Experiment gives KNdTa2O7 (powder) a band gap of 4.38 eV. Experiments find that GaAs0.5P0.5 (indirect, 298 K) has a band gap of 2.03 eV. Experiments find that C60 (film, fullerene, onset-to-onset transport gap, approximate, photoemission and inverse photoemission) has a band gap of 2.3 eV. Experiment gives K2PbIGa7S12 (orthorhombic) a band gap of 2.41 eV. Experiments find that Si (Fd-3m, diamond, approximate value) has a band gap of 1.1 eV. Experiment gives Rb2Fe4Se5 (direct, antiferromagnetic semiconducting phase, optical conductivity) a band gap of 0.45 eV. Experiment gives AlAs a band gap of 2.12 eV. Experiment gives Cd0.7Zn0.3O (P63mc, film, wurtzite, 298 K) a band gap of 1.9 eV. Experiments find that ZnSe (P63mc, wurtzite, direct, 300 K) has a band gap of 2.8 eV. Experiment gives Mg3Sb2 (hexagonal) a band gap of 0.82 eV. Experiment gives TlBr0.3I0.7 a band gap of 2.15 eV. Experiment gives ZnO (300 K) a band gap of 3.37 eV.